{"formula": "HgSe (F-43m, zincblende)", "source": "measured", "Knoop hardness [kgf/mm²]": 23.5}
{"formula": "MnSe ((001) face, along [100])", "source": "measured", "Knoop hardness [kgf/mm²]": 65}
{"formula": "CaF2 (Fm-3m, (111) face, fluorite, along [1-10])", "source": "measured", "Knoop hardness [kgf/mm²]": 164}
{"formula": "Y2O3 (ceramic, cubic, doped with 0.1 m% ThO2, 25 g load, within grains, density 4.94 g/cm3)", "source": "measured", "Knoop hardness [kgf/mm²]": 505}
{"formula": "KCl", "source": "measured", "Knoop hardness [kgf/mm²]": 7.2}
{"formula": "SiC (P63mc, (10-10) face, 6H, 100 g load, indenter perpendicular to c axis)", "source": "measured", "Knoop hardness [kgf/mm²]": 2700}